Laboratory data

B (500 K) | experimental | thermal conductivity 12 W/(m K)
Pt0.9Ir0.1 (approximate; composition converted from weight percent, 273 K) | experimental | thermal conductivity 31 W/(m K)
CdSb (p-type, 3-5e15 cm-3, along [001], 300 K) | experimental | thermal conductivity 1.9 W/(m K)
Bi2Te3 (film, n-type polycrystalline co-evaporated film) | experimental | thermal conductivity 1.3 W/(m K)
Ti2AlN (sample a, higher residual resistivity ratio, 298 K) | experimental | thermal conductivity 60 W/(m K)
Pd (273 to 373 K) | experimental | thermal conductivity 70.291 W/(m K)
NdB6 (ceramic, lattice part, Wiedemann-Franz electronic part subtracted, hot-pressed sample, 298 K) | experimental | thermal conductivity 14.2 W/(m K)
Fe2O3 (hematite, 473 K) | experimental | thermal conductivity 7 W/(m K)
Cu (77 K) | experimental | thermal conductivity 610 W/(m K)
Si3N4 (ceramic, cutting-tool ceramic) | experimental | thermal conductivity 22 W/(m K)
Si (solid at melting point, 1685 K) | experimental | thermal conductivity 20 W/(m K)
Pt0.44Rh0.56 (1500 K) | experimental | thermal conductivity 76 W/(m K)
MgO (>99.9% pure, 573 K) | experimental | thermal conductivity 16 W/(m K)
NbB2 (296 K) | experimental | thermal conductivity 17 W/(m K)
MgAl2O4 (ceramic, spinel, 3-10% porosity, 1273 K) | experimental | thermal conductivity 5.44 W/(m K)
Ni0.76Al0.24 (700 K) | experimental | thermal conductivity 30.14 W/(m K)
C (Fd-3m, diamond, type I) | experimental | thermal conductivity 2000 W/(m K)
As (α, rhombohedral, 298 K) | experimental | thermal conductivity 50.2 W/(m K)
Au (film, 1000 nm film, in-plane, converted from diffusivity using bulk heat capacity, 298 K) | experimental | thermal conductivity 292 W/(m K)
BAs (F-43m, polycrystal, zincblende, CVT-grown, limited by defects and grain boundaries, 298 K) | experimental | thermal conductivity 186 W/(m K)
CuInTe2 (chalcopyrite) | experimental | thermal conductivity 5.8 W/(m K)
Ru (P63/mmc, hcp) | experimental | thermal conductivity 116 W/(m K)
MoSi2 (ceramic, 293 K) | experimental | thermal conductivity 49 W/(m K)
NH4Br (solid, 298 K) | experimental | thermal conductivity 2.5 W/(m K)
Mg2SiO4 (Pnma, forsterite, Cr4+-doped) | experimental | thermal conductivity 4.7 W/(m K)
Ni0.25Zn0.75Fe2O4 (100 K) | experimental | thermal conductivity 3.2 W/(m K)
GdVO4 (I41/amd, zircon, undoped, along a, 300 K) | experimental | thermal conductivity 9.9 W/(m K)
Sn (pure, 123.15 K) | experimental | thermal conductivity 79.084 W/(m K)
Fe (Armco iron, 99.92% pure, 1073.15 K) | experimental | thermal conductivity 29.075 W/(m K)
BN (amorphous) | experimental | thermal conductivity 3 W/(m K)
Au (293 K) | experimental | thermal conductivity 296 W/(m K)
Al (400 K) | experimental | thermal conductivity 239 W/(m K)